Measured properties

MgO (cubic) was studied experimentally, and its melting point equals 2830 °C.